Laboratory data

In the laboratory, Mg shows a melting point of 651.3 °C.
In the laboratory, Mo (rounded to nearest 10 C) shows a melting point of 2610 °C.
According to lab measurements, Fe3Si (approximate) has a melting point of 1300 °C.
According to lab measurements, Cs3PrI6 has a melting point of 685 °C.
According to lab measurements, F2O4 (solid) has a melting point of -191 °C.
In the laboratory, BeNb6O16 shows a melting point of 1365 °C.
According to lab measurements, UAl4 (incongruent) has a melting point of 730 °C.
In the laboratory, SiHCl3 shows a melting point of -126.5 °C.
According to lab measurements, Al has a melting point of 657.1 °C.
In the laboratory, Ag2S shows a melting point of 834 °C.
In the laboratory, AlCl3 (above 1 atm sublimation point, under own vapour pressure) shows a melting point of 192.4 °C.
According to lab measurements, Bi8PbO13 (incongruent) has a melting point of 695 °C.
In the laboratory, MnS shows a melting point of 1615 °C.
According to lab measurements, K2TaF7 has a melting point of 775 °C.
According to lab measurements, YVO4 (Nd-doped laser crystal) has a melting point of 1825 °C.
According to lab measurements, Pu has a melting point of 637 °C.
In the laboratory, AlB12 (α) shows a melting point of 2163 °C.
In the laboratory, Al(ClO4)3(H2O)9 shows a melting point of 82 °C.
In the laboratory, Ga (ε, metastable form) shows a melting point of -28.6 °C.
In the laboratory, PbGa2S4 (orthorhombic, congruent) shows a melting point of 875 °C.
In the laboratory, CdI2 shows a melting point of 385 °C.
According to lab measurements, ZrBr4 (above sublimation point, under pressure) has a melting point of 450 °C.
In the laboratory, ThGe1.6 (distorted α-ThSi2 type) shows a melting point of 1650 °C.
In the laboratory, NiCl2 (sublimation point 985 C) shows a melting point of 1031 °C.
In the laboratory, Ag3I(NO3)2 shows a melting point of 119 °C.
In the laboratory, PuC (approximate) shows a melting point of 1655 °C.
According to lab measurements, KMgCl3 (congruent) has a melting point of 488 °C.
According to lab measurements, Ga (orthorhombic) has a melting point of 30 °C.
In the laboratory, NaBO2(H2O)2 (triclinic) shows a melting point of 95 °C.
In the laboratory, As2S3 (red high-temperature modification) shows a melting point of 327 °C.
In the laboratory, CsTeCl5 (incongruent) shows a melting point of 536 °C.
According to lab measurements, Pd2Si (congruent) has a melting point of 1394 °C.